## Ca2MgSi2O7 (at 589 nm, åkermanite, in the basal plane)
Experimental results
refractive index: 1.633

## SiO2 (amorphous, photonic waveguide material)
Experimental results
refractive index: 1.5

## Ca (at 633 nm)
Experimental results
refractive index: 0.3

## (NH4)2Co(SO4)2(H2O)6 (at 671 nm, middle principal value)
Experimental results
refractive index: 1.4924

## Sr5(PO4)3Cl (at 589 nm, hexagonal, in the basal plane)
Experimental results
refractive index: 1.658

## Pr(NO3)3(H2O)4 (at 589 nm, middle principal value)
Experimental results
refractive index: 1.574

## CsI (doped with 0.06% Tl)
Experimental results
refractive index: 1.78

## K2TiSi6O15 (P-1, at 589 nm, davanite, greatest principal value)
Experimental results
refractive index: 1.69

## Al2O3 (ruby)
Experimental results
refractive index: 1.77

## BaMgF4 (at 532 nm, least principal value, 298 K)
Experimental results
refractive index: 1.4508

## BiVO4 (at 671 nm, pucherite, greatest principal value)
Experimental results
refractive index: 2.51

## Ca(VO)(Si4O10)(H2O)4 (Cmc21, at 589 nm, pentagonite, least principal value)
Experimental results
refractive index: 1.533

## CaAl2Si4O12(H2O)6 (R-3m, at 589 nm, chabazite, natural mineral sample, in the basal plane)
Experimental results
refractive index: 1.481

## Se (n_infinity, electronic long-wavelength limit, along c)
Experimental results
refractive index: 3.46

## Ni (at 193.7 nm)
Experimental results
refractive index: 1.01

## Na3NO3SO4(H2O) (at 589 nm, darapskite, least principal value)
Experimental results
refractive index: 1.391

## CaF2 (Fm-3m, at 9429 nm, fluorite, relative to air, 291 K)
Experimental results
refractive index: 1.3161

## SiO2 (C2/c, at 589 nm, coesite, least principal value)
Experimental results
refractive index: 1.59

## CuFe6(PO4)4(OH)8(H2O)4 (at 589 nm, chalcosiderite, single value for anisotropic crystal)
Experimental results
refractive index: 1.84

## Ge (nominal over transparency range)
Experimental results
refractive index: 4.02

## Co(NH3)6(Co(NH3)2(NO2)4)3 (middle principal value)
Experimental results
refractive index: 1.748

## SiO2 (amorphous, at 200 nm, fused silica)
Experimental results
refractive index: 1.55

## CaSO4 (Cmcm, at 589 nm, anhydrite, least principal value, 293 K)
Experimental results
refractive index: 1.5696

## Al2O3 (at 5000 nm)
Experimental results
refractive index: 1.63

## BeO (P63mc, at 589 nm, zincite (ZnO) type, least principal value)
Experimental results
refractive index: 1.719

## K2CrO4 (at 589 nm, tarapacaite)
Experimental results
refractive index: 1.7261

## Mg2(PO4)F (P21/c, at 589 nm, wagnerite, natural mineral, middle principal value)
Experimental results
refractive index: 1.588

## Zn2SiO4 (R-3, at 589 nm, willemite, greatest principal value)
Experimental results
refractive index: 1.72

## CaMgSi2O6 (at 589 nm, diopside, least principal value, 298 K)
Experimental results
refractive index: 1.675

## WO3 (at 2000 nm, probably evaporated film)
Experimental results
refractive index: 2

## (NH4)2PtCl6 (at 589 nm, 298 K)
Experimental results
refractive index: 1.8

## (CdSO4)3(H2O)8 (at 589 nm)
Experimental results
refractive index: 1.565